Reported measurements

## Sm0.50Ce0.50B6 (Pm-3m, polycrystal, cubic)
Experimental results
unit cell: a = 4.142 Å